Experimental results

compound	spontaneous polarisation (measured) [μC/cm²]
PbTiO3 (film, tetragonal)	48
NH4V(SO4)2(H2O)12 (along [111], 114 K)	1
DyMnO3 (orthorhombic perovskite, maximum value, in low-temperature spiral spin phase)	0.2
LiNbO3 (along c)	75
BaZnF4	9.7
SbSI (minimum value, at the drop near the second-order phase transition)	26
Bi4Ti3O12 (along c, 298 K)	3.5
Nd0.45Y0.55MnO3 (low temperature, zero magnetic field, along c)	0.0119
LiNbO3 (maximum (low-temperature saturation) value)	71
Pb3MgNb2O9 (77 K)	24
PbZr0.35Ti0.65O3 (film, saturation polarisation at 1 kHz, (001)-oriented film on CaF2, along c)	74
BiFeO3 (approximate value, along [111])	100
BaTiO3 (saturation polarisation)	26
Ba2NaNb5O15 (tungsten bronze)	40
NH4In(SO4)2(H2O)12 (125 K)	1.2
Ba5.3Na0.7Nb8.7Ti1.3O30 (along c, 298 K)	26
LiNbO3 (approximate)	80
LiTaO3 (sample with Curie point 618 C, 723 K)	37.7
NaBa2Nb5O15 (tungsten bronze type)	40
YMnO3 (hexagonal)	6
PbTiO3 (approximate, 298 K)	75
BiFeO3 (extrapolated saturation, flux-grown, hexagonal indices, along [001], 298 K)	100
BaTiO3 (perovskite, at the transition temperature, 393 K)	20
KH2PO4 (maximum value, below Curie temperature)	4.8
BaTiO3 (tetragonal, jump at cubic-tetragonal transition, just below Curie temperature, along [001])	18
Ba6Ti2Nb8O30 (P4bm)	22
K0.95Li0.05Ta0.49Nb0.51O3 (298 K)	9
BaTiO3 (rhombohedral perovskite, sample possibly not fully detwinned)	33
LiNbO3	74
Pb5Ge2SiO11 (remanent, Czochralski-grown, along c, 298 K)	1.7
KH2PO4 (below Curie temperature of 123 K)	5.33
SbSI (approximate value, near the first-order Curie transition)	10